Researchers measured CsAgTeS3 and found that its band gap is 2.4 eV.

When InAs (F-43m, zincblende, 0 K) is measured, the band gap is 0.4 eV.

Researchers measured ZrO2 (amorphous, film, atomic-layer deposited on Si) and found that its band gap is 5.65 eV.

When C (diamond, 298 K) is measured, the band gap is 5.3 eV.

When SnS (orthorhombic, indirect, optical absorption, 77 K) is measured, the band gap is 1.11 eV.

When Nd2Se3 is measured, the band gap is 1.6 eV.

When GaAs (direct) is measured, the band gap is 1.52 eV.

Researchers measured C60 (film, approximate, photoemission and inverse photoemission) and found that its band gap is 2.3 eV.

Researchers measured InSb (zincblende, direct, 0 K) and found that its band gap is 0.23 eV.

When Ca2Sn (298 K) is measured, the band gap is 0.9 eV.

When La2O3 (approximate) is measured, the band gap is 6.0 eV.

When PbTe (direct, at L point, 298 K) is measured, the band gap is 0.31 eV.